Measured properties

Al2O3 (ceramic, 99.9 wt% alumina, 298 K) by measurement -> thermal conductivity 39 W/(m K)
Cd3As2 (1.7e+19 carriers per cm³, total, exceptionally high carrier concentration) by measurement -> thermal conductivity 8 W/(m K)
Y3Al5O12 (152 K) by measurement -> thermal conductivity 26.4 W/(m K)
Sc (P63/mmc, polycrystal, hcp, recommended average, 300 K) by measurement -> thermal conductivity 16 W/(m K)
Bi2Te3 (heavily doped thermoelectric material, total conductivity, 273 K) by measurement -> thermal conductivity 1.61 W/(m K)
U (Cmcm, alpha, approximate, at alpha-beta transition, 938 K) by measurement -> thermal conductivity 41.8 W/(m K)
Nb (smoothed by polynomial fit, 200 K) by measurement -> thermal conductivity 52.215 W/(m K)
UO2 (uraninite, 298 K) by measurement -> thermal conductivity 9.6 W/(m K)
C (Fd-3m, polycrystal, diamond, CVD diamond, thermal conductivity grade) by measurement -> thermal conductivity 1320 W/(m K)
La (300 K) by measurement -> thermal conductivity 13.5 W/(m K)
NaCl (83 K) by measurement -> thermal conductivity 37.7 W/(m K)
Cs (80 K) by measurement -> thermal conductivity 41 W/(m K)
Si3N4 (ceramic, β, textured, parallel to grain alignment, sintered with oxide additive, approximate value) by measurement -> thermal conductivity 150 W/(m K)
Pu (polycrystal, 273.2 K) by measurement -> thermal conductivity 6 W/(m K)
PbTe (n-type, doped with 0.03 mol% PbI2, 673 K) by measurement -> thermal conductivity 1.47 W/(m K)
Ti0.25Zr0.375Hf0.375CoSb (F-43m, half-Heusler, 323 K) by measurement -> thermal conductivity 6 W/(m K)